{"formula": "Fe0.1Co0.1Ni0.8 (K1; composition in %, 293 K)", "source": "experimental", "magnetic anisotropy constant [MJ/m³]": -0.0002}
{"formula": "Mn0.53Mg0.75Co0.076Fe1.71O4.04 (88 K)", "source": "experimental", "magnetic anisotropy constant [MJ/m³]": 0.094}
{"formula": "Mn0.5Fe2.5O4 (195 K)", "source": "experimental", "magnetic anisotropy constant [MJ/m³]": -0.0065}
{"formula": "BaFe12O19 (298 K)", "source": "experimental", "magnetic anisotropy constant [MJ/m³]": 0.33}
{"formula": "Ni2MnGa (martensite)", "source": "experimental", "magnetic anisotropy constant [MJ/m³]": 0.117}
{"formula": "Nd1.8Y1.2Fe5O12 (garnet, K1, in 2.2 T field, field dependent, 77 K)", "source": "experimental", "magnetic anisotropy constant [MJ/m³]": -0.261}
{"formula": "Mn0.49Zn0.45Fe2.06O4 (90 K)", "source": "experimental", "magnetic anisotropy constant [MJ/m³]": -0.0037}
{"formula": "Mn0.19Ni0.17Fe2.64O4 (90 K)", "source": "experimental", "magnetic anisotropy constant [MJ/m³]": -0.0143}
{"formula": "Ni0.75Fe2.25O4 (K1, 293 K)", "source": "experimental", "magnetic anisotropy constant [MJ/m³]": -0.0048}
{"formula": "Ba3Co2Fe24O41 (Z-type)", "source": "experimental", "magnetic anisotropy constant [MJ/m³]": -0.18}
{"formula": "Gd0.21(Fe0.94Co0.06)0.79 (amorphous, film, uniaxial Ku, positive for perpendicular easy axis, evaporated film, 298 K)", "source": "experimental", "magnetic anisotropy constant [MJ/m³]": 0.028}
{"formula": "Ni (Fm-3m, fcc, 298 K)", "source": "experimental", "magnetic anisotropy constant [MJ/m³]": -0.0057}
{"formula": "Ga0.965Mn0.035As (film, zincblende, perpendicular versus in-plane anisotropy energy, easy axis in-plane, compressively strained film on GaAs(001), 5 K)", "source": "experimental", "magnetic anisotropy constant [MJ/m³]": 0.0029}
{"formula": "Ni0.50Fe2.50O4 (K1, 293 K)", "source": "experimental", "magnetic anisotropy constant [MJ/m³]": -0.00365}
{"formula": "Ni (K1, with K2 term, 473 K)", "source": "experimental", "magnetic anisotropy constant [MJ/m³]": 0.0005}
{"formula": "Sm2(Co0.8Fe0.2)17", "source": "experimental", "magnetic anisotropy constant [MJ/m³]": 3.7}